Measured properties

Tl (fit to specific heat at temperatures near the Debye temperature, calorimetric) was studied experimentally, and its Debye temperature equals 90 K.